Values from experiment

Q: What work function has been measured for Co3O4 (film, polycrystalline thin film)?
A: 6.3 eV.

Q: What work function has been measured for Ag (film, film on glass)?
A: 4.3 eV.

Task: give the experimental result for W ((023) face).
Answer: work function 4.58 eV

Q: What work function has been measured for Y (polycrystal, Richardson value with fitted prefactor)?
A: 3.3 eV.

Task: give the experimental result for Si ((111) face, p-type, high resistivity, cleaved then briefly heated to about 1000 K).
Answer: work function 4.6 eV

Q: What work function has been measured for As?
A: 5.11 eV.

Task: give the experimental result for C3N4 (graphitic, n-type).
Answer: work function 4.67 eV

Q: What work function has been measured for Ni (mean of several measurements)?
A: 4.84 eV.

Q: What work function has been measured for NiSi?
A: 4.82 eV.

Q: What work function has been measured for Cr (mean of literature values)?
A: 4.38 eV.

Task: give the experimental result for Cd.
Answer: work function 4 eV

Task: give the experimental result for Lu (P63/mmc, hcp).
Answer: work function 3.3 eV

Task: give the experimental result for WC (298 K).
Answer: work function 3.6 eV

Q: What work function has been measured for Mo?
A: 4.6 eV.

Q: What work function has been measured for Ag (before surface oxidation in air)?
A: 4.3 eV.

Task: give the experimental result for ThB6 (film, from Richardson plot, thick coating).
Answer: work function 2.9 eV

Q: What work function has been measured for SrTiO3 (Nb-doped, n-type substrate)?
A: 4.1 eV.

Task: give the experimental result for Sn (clean surface).
Answer: work function 4.3 eV

Task: give the experimental result for Ba (average of literature values).
Answer: work function 2.51 eV

Q: What work function has been measured for Pt ((110) face)?
A: 5.5 eV.

Q: What work function has been measured for HoB6 (extrapolated to 0 K; increases linearly with temperature)?
A: 3.42 eV.

Task: give the experimental result for Nb (Im-3m, (100) face, bcc).
Answer: work function 3.95 eV

Task: give the experimental result for Zr0.8U0.2C (apparent (Richardson) work function, hot-pressed sample).
Answer: work function 3.1 eV

Task: give the experimental result for Mg (hexagonal).
Answer: work function 3.46 eV